The gap of Ba0.6Sr0.4TiO3 is about 3.1 eV.

BaHg has no gap: it is a metal.